| compound | density [g/cm³], experimental |
|---|---|
| Zr | 6.5 |
| MgO (ceramic, hot-pressed, 99.9% dense) | 3.6 |
| Cu2Se (berzelianite, cubic, specific gravity of mineral) | 7.2 |
| MnFe2O4 (jacobsite, cubic) | 4.9 |
| Mg2Si (Fm-3m, fluorite, calculated from lattice constant) | 1.9 |
| Cd (approximate mean of several sources) | 8.7 |
| Th(Pt(CN)4)2(H2O)16 (rhombic) | 2.5 |
| Zn (printed as specific gravity) | 7 |
| In2S3 (I41/amd, β) | 4.6 |
| Ca2SnAl2Si6O18(OH)2(H2O)2 (P21/c, eakerite) | 2.9 |
| GeO2 (amorphous, initial bulk density of shock-wave sample) | 3.7 |
| CsAlSi2O6 (Ia-3d, pollucite, from X-ray cell) | 3.2 |
| Cu0.518Zn0.482 (298 K) | 8.3 |
| UO3 | 7.3 |
| Na4Sn2Se6(H2O)13 (triclinic, calculated from X-ray cell) | 2.6 |
| Pr (α, 298 K) | 6.8 |
| Ba (bcc) | 3.6 |
| Kr (solid, solid at melting point, 115.76 K) | 2.8 |
| YbAgGe (P-62m, ZrNiAl type, from lattice constants, 298 K) | 9.8 |
| KMg3AlSi3O10F2 (fluorphlogopite) | 2.9 |
| SrAl4O7 (Cmme, β, orthorhombic, X-ray density, phase prepared at high pressure) | 4.8 |
| TaSi2 (given as specific gravity) | 9.1 |
| MgTh(NO3)6(H2O)8 (P21/c) | 2.4 |
| ZnP2 | 3.5 |